Reported measurements

- Hg3In2Te6 (cubic, sphalerite type): unit cell (measured) a = 6.28 Å
- FeSiO3 (orthoferrosilite (enstatite type), 298 K): unit cell (measured) a = 9.08 Å, b = 18.431 Å, c = 5.238 Å